Experiment gives Nb3Sn (zero field) a superconducting temperature of 18.2 K.
Experiments find that Tl2Ba2Ca2Cu3O10 (oxygen-deficient, O10-delta, optimised) has a superconducting temperature of 128 K.
Experiments find that Bi2Pd (α, monoclinic) has a superconducting temperature of 1.7 K.
Experiment gives LuRh4B4 a superconducting temperature of 11.76 K.
Experiments find that TiN (Fm-3m, B1 (NaCl type), about 0% nonmetal vacancies) has a superconducting temperature of 5.5 K.
Experiment gives Nb3Sn (zero magnetic field) a superconducting temperature of 18.07 K.
Experiment gives Re (film) a superconducting temperature of 6.7 K.
Experiment gives Ba8Si46 a superconducting temperature of 8.07 K.
Experiment gives TaS2 (2H) a superconducting temperature of 0.49 K.
Experiments find that Nb3Rh0.7Au0.3 (Pm-3n, Cr3Si type) has a superconducting temperature of 4.6 K.
Experiment gives V0.26Zr0.74 a superconducting temperature of 5.9 K.
Experiment gives Nb (crystalline) a superconducting temperature of 9.2 K.
Experiments find that Nb0.50Ti0.50N0.77C0.081 (Fm-3m, B1 (NaCl), onset; metal ratio nominal, N and C contents analysed) has a superconducting temperature of 17.5 K.
Experiment gives Nb3Rh0.98Os0.02 (Pm-3n, Cr3Si type) a superconducting temperature of 2.42 K.
Experiments find that Nb3Os has a superconducting temperature of 0.943 K.
Experiments find that Mo (Im-3m, bcc) has a superconducting temperature of 0.916 K.
Experiments find that Bi1.6Pb0.4Sr2Ca2Cu3O10 (ceramic, Bi-2223, onset, nominal composition, sample also contains Bi-2212) has a superconducting temperature of 108 K.
Experiment gives UPt3B0.11 (hexagonal, nominal boron content, annealed, zero field) a superconducting temperature of 0.559 K.
Experiments find that Nb3Al2N (filled beta-Mn type) has a superconducting temperature of 1.3 K.
Experiments find that Ti (polycrystal, 99.975% pure, annealed) has a superconducting temperature of 0.3679 K.
Experiment gives La a superconducting temperature of 4.9 K.
Experiments find that TlBa2Ca3Cu4O11 (Tl-1234, nominal formula, oxygen content slightly off-stoichiometric (y unspecified)) has a superconducting temperature of 122 K.
Experiments find that Th (zero field) has a superconducting temperature of 1.37 K.
Experiments find that La80Au20 (amorphous, metallic glass) has a superconducting temperature of 3.5 K.